Reported measurements

| compound | formation enthalpy [kJ/mol], measured |
|---|---|
| CoSO4 (298 K) | -867.9 |
| NbF5 (monoclinic, 298 K) | -1813.8 |
| K2PtCl6 (298 K) | -1229.3 |
| AuF3 (298 K) | -363.6 |
| UO2 (Fm-3m, CaF2 type, 298 K) | -1084 |
| SrCl2 (Fm-3m, fluorite, 298 K) | -828 |
| TiF3 (298 K) | -1435 |
| FeS2 (Pnnm, marcasite, 298.15 K) | -154.3 |
| CaTiSiO5 (titanite, 298.15 K) | -2596.7 |
| Ba3N2 (298 K) | -363 |
| Mg(OH)Cl (298 K) | -799.6 |
| Cu(IO3)2 (298.15 K) | -388 |
| FePO4(H2O)2 (amorphous) | -1857 |
| Zr3Si2 (298 K) | -385 |
| (NH4)2S2O8 (298 K) | -1648.1 |
| Al2O3 (R-3c, α (corundum), 298 K) | -1676.8 |